formula	unit cell (measured)
YBaLaCu2NiO7.5 (powder, tetragonal, small amount of second phase present)	a = 3.858 Å, c = 11.574 Å
SrCuO2 (orthorhombic)	a = 3.571 Å, c = 3.912 Å
Ba8ZnTa6O24 (P63cm, 8H perovskite)	a = 10.083 Å, c = 19.066 Å
Mo3CoSi (tI56, approximate composition)	a = 12.646 Å, c = 4.889 Å